Measured properties

Researchers measured CuBr2(H2O)4 (298 K) and found that its formation enthalpy is -317 kcal/mol.

When PdI2(H2O) is measured, the formation enthalpy is -87.3 kcal/mol.